Hf (sublimation enthalpy to atoms) by measurement -> cohesive energy 618.4 kJ/mol
Pt (standard enthalpy of atomisation from the element's standard state, not 0 K energy) by measurement -> cohesive energy 566 kJ/mol
Sn (enthalpy of atomisation at 298.15 K, 298.15 K) by measurement -> cohesive energy 302.1 kJ/mol
Ta (standard enthalpy of atomization at 298 K, 298 K) by measurement -> cohesive energy 782 kJ/mol
Hf (standard enthalpy of vaporization to monatomic gas at 298 K, 298 K) by measurement -> cohesive energy 618 kJ/mol
B (sublimation enthalpy at 0 K, 0 K) by measurement -> cohesive energy 550.06 kJ/mol
Pr (sublimation enthalpy at 25 C, 298 K) by measurement -> cohesive energy 355.6 kJ/mol
B (sublimation enthalpy) by measurement -> cohesive energy 565 kJ/mol
B (enthalpy of atomization at 25 C, 298 K) by measurement -> cohesive energy 562 kJ/mol
NaCl (298 K) by measurement -> cohesive energy 640.15 kJ/mol
Pb (enthalpy of atomization at 298.15 K, 298.15 K) by measurement -> cohesive energy 195 kJ/mol
Na (enthalpy of atomisation at 298 K, not 0 K, 298 K) by measurement -> cohesive energy 107.5 kJ/mol
Al (enthalpy of formation of monatomic gas at 298 K, 298 K) by measurement -> cohesive energy 329.3 kJ/mol
Tm (enthalpy of atomisation at 298 K, 298 K) by measurement -> cohesive energy 247.3 kJ/mol
Na (standard enthalpy of atomisation, 298 K) by measurement -> cohesive energy 107 kJ/mol
Ti (298 K) by measurement -> cohesive energy 473 kJ/mol
Dy (enthalpy of formation of monatomic gas) by measurement -> cohesive energy 291 kJ/mol
Pt (enthalpy of atomisation at 298.15 K, 298.15 K) by measurement -> cohesive energy 565.3 kJ/mol
Sr by measurement -> cohesive energy 166 kJ/mol
As (atomisation enthalpy at 298 K, from standard state, 298 K) by measurement -> cohesive energy 302.5 kJ/mol
Ce (enthalpy of atomization at 298.15 K, 298.15 K) by measurement -> cohesive energy 423 kJ/mol
Cd (atomisation enthalpy) by measurement -> cohesive energy 112 kJ/mol
Zn (standard enthalpy of atomization, not 0 K) by measurement -> cohesive energy 131 kJ/mol
Nb (atomization enthalpy at 25 C, 298 K) by measurement -> cohesive energy 721.3 kJ/mol